CaMoO4 (tetragonal, 293 K) by measurement -> elastic constant C33 126 GPa